Measured properties

When In0.34Ga0.66As (polycrystal, undoped or lightly doped, 298 K) is measured, the thermal conductivity is 0.056 W/(cm K).

Researchers measured Zr (20 K) and found that its thermal conductivity is 0.461 W/(cm K).

Researchers measured GaSb (F-43m, polycrystal, zincblende, n- and p-type, 1e18-1e19 cm-3, 300 K) and found that its thermal conductivity is 0.33 W/(cm K).

Researchers measured Y3Al5O12 (Nd-doped, 1.4e20 Nd per cm3, 197 K) and found that its thermal conductivity is 0.216 W/(cm K).

When Sn (along c, 273.2 K) is measured, the thermal conductivity is 0.527 W/(cm K).

Researchers measured TiC (fcc) and found that its thermal conductivity is 0.21 W/(cm K).

Researchers measured Ge (solid near its melting point) and found that its thermal conductivity is 0.174 W/(cm K).

When TiC (873 K) is measured, the thermal conductivity is 0.38 W/(cm K).

Researchers measured Ni (high-purity, 1000 K) and found that its thermal conductivity is 0.718 W/(cm K).

When GaN (freestanding bulk, low dislocation density) is measured, the thermal conductivity is 2.3 W/(cm K).

Researchers measured B (polycrystal, β-rhombohedral, recommended value, high purity, 300 K) and found that its thermal conductivity is 0.276 W/(cm K).

Researchers measured KNO3 (polycrystal, 455.2 K) and found that its thermal conductivity is 0.0086 W/(cm K).

When InAs (doped, resistivity 0.0003 ohm cm) is measured, the thermal conductivity is 0.315 W/(cm K).

Researchers measured Cr (298.2 K) and found that its thermal conductivity is 0.939 W/(cm K).

When Mo (973 K) is measured, the thermal conductivity is 1.12 W/(cm K).

When InSb (lattice part, 300 K) is measured, the thermal conductivity is 0.166 W/(cm K).